compound	monoclinic angle β (lab-measured) [°]
Mn10Sb2As2Si2O24 (parwelite)	95.83
Ca0.98Ti0.86Al0.08Fe0.05SiO5 (titanite, natural, annealed at 1000 C, 298 K)	113.77